As measured, NiO is found to have a zone-centre LO phonon of 573 cm⁻¹. Al0.14Ga0.86As (GaAs-like mode) was studied experimentally, and its zone-centre LO phonon equals 285.7 cm⁻¹.